- FeAl2 (at 515 nm): refractive index (lab-measured) 1.74
- K (at 665 nm): refractive index (lab-measured) 0.066
- NaAlSi3O8 (at 589 nm, albite, mean over optical directions): refractive index (lab-measured) 1.535
- Al (film, at 2000 nm, evaporated): refractive index (lab-measured) 2.3
- Ba2NaNb5O15 (Cmm2, at 632.8 nm, orthorhombic tungsten bronze, greatest principal value, 303 K): refractive index (lab-measured) 2.3222
- TiO2 (P42/mnm, at 589 nm, rutile, polarization-averaged): refractive index (lab-measured) 2.709
- LiMnPO4 (Pnma, at 589 nm, lithiophilite, olivine type, natural mineral, least principal value): refractive index (lab-measured) 1.669
- SiO2 (amorphous, film, antireflective coating): refractive index (lab-measured) 1.46
- MgSeO4(H2O)6 (at 589 nm, monoclinic, middle principal value): refractive index (lab-measured) 1.489
- MnSO4(H2O) (at 589 nm, monoclinic, greatest principal value): refractive index (lab-measured) 1.632
- LiFeO2 (at 589 nm): refractive index (lab-measured) 2.4
- Ca3Si2O7 (at 589 nm, kilchoanite, greatest principal value): refractive index (lab-measured) 1.65
- AgCl (at 10000 nm, 297.05 K): refractive index (lab-measured) 1.9803
- MnCO3 (R-3c, at 589 nm, rhodochrosite, along c, 298 K): refractive index (lab-measured) 1.595
- Al2O3 (film, at 1600 nm, substrate at 300 C): refractive index (lab-measured) 1.59
- NaCa5H4(AsO4)5(H2O)4 (at 589 nm, mcnearite, least principal value): refractive index (lab-measured) 1.559
- As2S3 (film, near-IR): refractive index (lab-measured) 2.41
- SrMoO4 (I41/a, Nd-doped laser crystal, along c): refractive index (lab-measured) 1.875
- WO3 (film, at 550 nm, depends on deposition conditions): refractive index (lab-measured) 2.29
- BaTiO3 (at 589 nm, biaxial crystal, least principal value, 293 K): refractive index (lab-measured) 2.395
- CaBePO4(OH) (at 589 nm, hydroxyl-herderite, colourless to yellow natural crystal, least principal value): refractive index (lab-measured) 1.61
- Cu2Cl(OH)3 (at 589 nm, atacamite, single value): refractive index (lab-measured) 1.86
- Si (infrared material): refractive index (lab-measured) 3.4
- UO2 (at 589 nm): refractive index (lab-measured) 2.39